SrBi2Ta2O9
Energy gap: 4.0 eV

Sr2ZnGe2OS6
Energy gap: 3.3 eV